In the laboratory, Fe0.95O (298 K) shows a standard entropy of 13.74 cal/(mol K).

According to lab measurements, CuSO4(H2O) (298 K) has a standard entropy of 33 cal/(mol K).

In the laboratory, PuF6 (298 K) shows a standard entropy of 53 cal/(mol K).

According to lab measurements, FeSe0.96 (298 K) has a standard entropy of 16.54 cal/(mol K).

According to lab measurements, TlSe (298 K) has a standard entropy of 24.6 cal/(mol K).

According to lab measurements, CuAlO2 (298 K) has a standard entropy of 16 cal/(mol K).

According to lab measurements, NaTe3 (298 K) has a standard entropy of 34.7 cal/(mol K).

According to lab measurements, CrB2 (298 K) has a standard entropy of 9.32 cal/(mol K).

According to lab measurements, NaAlSi2O6 (C2/c, jadeite, 298 K) has a standard entropy of 31.8 cal/(mol K).

In the laboratory, Mn5N2 (298 K) shows a standard entropy of 44.8 cal/(mol K).

According to lab measurements, V (298 K) has a standard entropy of 7.01 cal/(mol K).

According to lab measurements, Ti2O3 (298 K) has a standard entropy of 18.46 cal/(mol K).

In the laboratory, AgCl (298 K) shows a standard entropy of 23.1 cal/(mol K).

In the laboratory, WO3 (298 K) shows a standard entropy of 18.1 cal/(mol K).

According to lab measurements, Rh (298 K) has a standard entropy of 7.6 cal/(mol K).

According to lab measurements, Tb (300 K) has a standard entropy of 17.55 cal/(mol K).